Researchers measured MnSi (P213, film, B20, 60 nm (111)-textured single-phase film on Si(111), in 15 kOe; higher than bulk) and found that its Curie temperature is 43 K.
Researchers measured SmCoAsO (P4/nmm, polycrystal, approximate; Co moments order, antiferromagnetic at lower temperature) and found that its Curie temperature is 75 K.
When Ni0.925Al0.075 is measured, the Curie temperature is 403 K.
Researchers measured Fe65(Pt0.9Ir0.1)35 and found that its Curie temperature is 393 K.